composition & method & static permittivity \\
\hline
La5GaTi3O15 (ceramic, microwave frequency) & experiment & 36.2 \\
CaZrO3 (ceramic, at 5 GHz, 293 K) & experiment & 28 \\
CaGeO3 (perovskite, approximate, decompressed high-pressure phase) & experiment & 25 \\
CaF2 (Fm-3m, fluorite, 80 K) & experiment & 6.38 \\
MnO (298 K) & experiment & 18.8 \\
PbZr0.3Ti0.7O3 (film, sol-gel, textured, on Pt on silicon, along [111]) & experiment & 340 \\
Cd2Nb2O7 (ceramic, cubic, small-signal, approximate, 298 K) & experiment & 310 \\
SiO2 (hexagonal, at 1 MHz) & experiment & 4.5 \\
SiO2 (piezoelectric crystal) & experiment & 4.5 \\
GaAs (semi-insulating, resistivity 1e7 ohm cm) & experiment & 12.3 \\
NaClO3 & experiment & 5.9 \\
C (tetrahedrally coordinated) & experiment & 5.66 \\
Zn1.55Ti0.11Zr0.44Fe0.9O4 (β) & experiment & 37 \\
LiGaO2 (eps33, clamped, along Z) & experiment & 8.3 \\
NdGaO3 (orthorhombic perovskite, at 10 GHz, 77 K) & experiment & 23 \\
LiGaO2 (orthorhombic, unclamped, along c) & experiment & 8.8 \\
CuBr (ZnS type) & experiment & 8 \\
Gd2O3 (film, polycrystalline or ALD thin film) & experiment & 8.9 \\
Pb0.9La0.1(Zr0.65Ti0.35)0.975O3 (ceramic) & experiment & 5100 \\
Ba2NaNb5O15 (orthorhombic tungsten bronze, along c, 298 K) & experiment & 51 \\
PbZr0.965Ti0.035O3 (ceramic, doped with 1 mol% Nb2O5, metastable ferroelectric state) & experiment & 315 \\
MgCo2(VO4)2 (ceramic, microwave frequency) & experiment & 9.4 \\
PbS & experiment & 202 \\
Ba(Nd0.7Bi0.3)2Ti4O12 (ceramic, at microwave frequency) & experiment & 115 \\
Ba4Nd7.933Bi1.4Ti18O54 (ceramic, at microwave frequencies) & experiment & 99.1 \\
BaNd2Ti3O10 (ceramic, at 4.2 GHz) & experiment & 60 \\
H2O (P63/mmc, ice Ih, 273 K) & experiment & 91.6 \\
CuCl (F-43m, zincblende, clamped) & experiment & 8.3 \\
BaTiO3 (ceramic, poled ceramic, along poling direction, 298 K) & experiment & 1700 \\
Bi0.5Na0.5TiO3 (film, eps33, at 10 or 100 kHz) & experiment & 270 \\
CaTi0.6(Mg0.3333Nb0.6667)0.4O3 (ceramic, at microwave frequency) & experiment & 62.9 \\
Ba2La3Ti3NbO15 (ceramic, microwave frequency) & experiment & 42.8 \\